Values from experiment

As measured, Pd0.9972Fe0.0028 (dilute alloy, 0.28 at.% Fe) is found to have a Curie temperature of 9 K.
CrTe0.75Sb0.25 (approximate) was studied experimentally, and its Curie temperature equals 290 K.
Gd (I) was studied experimentally, and its Curie temperature equals 291.8 K.
As measured, Y3Ga1.84Fe3.16O12 is found to have a Curie temperature of 226.9 K.
As measured, La0.8Ca0.2MnO3 (film, epitaxial film, Tc raised relative to bulk) is found to have a Curie temperature of 298 K.
Co2MnSi (full-Heusler) was studied experimentally, and its Curie temperature equals 983 K.
Ho (P63/mmc, hcp, transition from helical antiferromagnet) was studied experimentally, and its Curie temperature equals 20 K.
As measured, PuP (Fm-3m) is found to have a Curie temperature of 125 K.